Experiment gives U0.8Pu0.2O2 (100% theoretical density) a density of 11.08 g/cm³. Experiments find that ZnCO3 (smithsonite) has a density of 4.3 g/cm³. Experiments find that Ni (commercial purity, 99.0% min) has a density of 8.8 g/cm³. Experiments find that Na2Al2Si3O10(H2O)2 (Fdd2, natrolite) has a density of 2.15 g/cm³. Experiment gives UO3 (δ, cubic) a density of 6.7 g/cm³. Experiments find that V3B2 (P4/mbm, U3Si2 type) has a density of 5.6 g/cm³. Experiment gives Al2PO4F2(OH)(H2O)7 (Fddd, fluellite, calculated from unit cell) a density of 2.16 g/cm³. Experiment gives TaCl5 (given as specific gravity) a density of 3.68 g/cm³. Experiments find that SiO2 (Fd-3m, cubic) has a density of 2.21 g/cm³. Experiment gives Po (cubic) a density of 9.196 g/cm³. Experiment gives Sr(Sr0.5Os0.5)O3 (perovskite, from unit-cell volume) a density of 6.486 g/cm³. Experiment gives HgI2 (β) a density of 6.094 g/cm³. Experiments find that Mg3Al2(SiO4)3 (Ia-3d, pyrope, specific gravity of natural mineral) has a density of 3.6 g/cm³. Experiments find that Fe2O3 (R-3c, hematite (α, corundum)) has a density of 5.26 g/cm³. Experiment gives CaNa(PO3)3 (crystalline fiber, absolute density) a density of 2.86 g/cm³. Experiment gives Bi(NO3)3(H2O)5 (triclinic, 298 K) a density of 2.83 g/cm³. Experiments find that Se (amorphous, glassy (black)) has a density of 4.28 g/cm³. Experiments find that Fe2(AsO4)(SO4)(OH)(H2O)5 (sarmientite) has a density of 2.58 g/cm³. Experiments find that CaF2 (Fm-3m, fluorite, red synthetic stone, probably doped) has a density of 3.18 g/cm³. Experiments find that TaTe2 (monoclinic) has a density of 9.4 g/cm³. Experiments find that Mn2GeSe4 (orthorhombic, X-ray density from lattice parameters) has a density of 5.062 g/cm³. Experiments find that Cs6Sn2Se4(PSe5)2 (triclinic, calculated from X-ray cell) has a density of 4.297 g/cm³. Experiment gives MgSO4KCl(H2O)3 (kainite) a density of 2.2 g/cm³. Experiment gives Yb (initial density of shock samples) a density of 6.93 g/cm³. Experiment gives SmBr3 a density of 5.4 g/cm³. Experiments find that Fe (γ, 1273 K) has a density of 7.63 g/cm³. Experiments find that C60 (fcc fullerite) has a density of 1.72 g/cm³. Experiments find that LaSc3(BO3)4 (C2/c, monoclinic, undoped) has a density of 3.8 g/cm³. Experiment gives Bi0.8Er0.2FeO3 (ceramic, rhombohedral perovskite, X-ray density, nominal composition) a density of 8.16 g/cm³. Experiments find that Dy (P63/mmc, hcp, calculated from cell dimensions) has a density of 8.562 g/cm³. Experiments find that MnCO3 has a density of 3.7 g/cm³. Experiments find that Pb3(UO2)6H2(PO4)4O4(H2O)12 (Cmcm, dewindtite, measured specific gravity) has a density of 5.03 g/cm³.